Measured properties

- BN (P63mc, wurtzite, for B-N): bond length (experimental) 1.6 Å
- KF (for K-F): bond length (experimental) 2.7 Å
- NaNH4SO4(H2O)2 (P212121, lecontite, phase I, S-O(1), for S-O, 298 K): bond length (experimental) 1.5 Å
- BaCrO3 (P63/mmc, 6H, average, face-sharing octahedra, for Cr-Cr): bond length (experimental) 2.6 Å